Values from experiment

Ir (cubic, 293 K) by measurement -> density 22.4 g/cm³
CaO by measurement -> density 3.31 g/cm³
(NH4)0.4Fe1.05(H2O)2BP2O8(H2O)0.6 (hexagonal, first modification, calculated from X-ray cell) by measurement -> density 2.514 g/cm³
PrCl3(H2O)7 (triclinic, 290 K) by measurement -> density 2.25 g/cm³
Mg2PO4F (wagnerite) by measurement -> density 3.1 g/cm³
Ba3(PO4)2 (Eu-doped) by measurement -> density 5.25 g/cm³
W (initial density of shock-wave samples) by measurement -> density 19.17 g/cm³
Li3MnNiCoO6 by measurement -> density 4.7 g/cm³
NaNH4HPO4(H2O)4 by measurement -> density 1.54 g/cm³
LaSi2 by measurement -> density 5.1 g/cm³
Pb21Sb23S55Cl (dadsonite, calculated from cell) by measurement -> density 5.51 g/cm³
NbN0.751 (tetragonal, 300 K) by measurement -> density 8.32 g/cm³
TiO2 (TiO2(B), monoclinic) by measurement -> density 3.73 g/cm³
C (P63/mmc, lonsdaleite) by measurement -> density 3.51 g/cm³
Co (hexagonal, 293 K) by measurement -> density 8.863 g/cm³
Cu6GeWSe8 (polycrystal, hexagonal, calculated from lattice parameters) by measurement -> density 6.087 g/cm³